Measured properties

## Ga2O3 (ZrO2 by ALD, with ZrO2, ZrO2's edge is higher)
Measured results
size of the valence band offset: 0.3 eV

## Ga0.51In0.49P (ordered GaInP, with GaAs, 298 K)
Measured results
size of the valence band offset: 0.4 eV